As measured, Zn is found to have a Grüneisen parameter of 1.96. Sc (298 K) was studied experimentally, and its Grüneisen parameter equals 1.16. As measured, Tb is found to have a Grüneisen parameter of 0.8. As measured, Sc (P63/mmc, hcp (α), 298 K) is found to have a Grüneisen parameter of 1.16.